Values from experiment

formula, source, static permittivity
"Ba(La0.5Ta0.5)O3 (ceramic, microwave frequency)", experimental, 37
K0.5Na0.5NbO3 (solid-state crystal growth), experimental, 1015
"TiO2 (tetragonal, at 100 kHz, in the basal plane, 299 K)", experimental, 85
Pb0.86La0.14(Zr0.65Ti0.35)0.965O3 (ceramic), experimental, 1450
Nb2O5, experimental, 67
"LiNiPO4 (ceramic, microwave frequency, sintered at 825 C, over 95% dense)", experimental, 5.18
"Zr0.648Sn0.352TiO4 (ceramic, alpha-PbO2 type, at 4 GHz)", experimental, 37.1
KBr, experimental, 4.81
"Al2O3 (sapphire, anisotropic, one of two principal values)", experimental, 9.4
ZnSe, experimental, 9.14
"Na0.5K0.5NbO3 (poled, 90° cut, shear-wave plate)", experimental, 435
GaSb (labelled high frequency), experimental, 15.7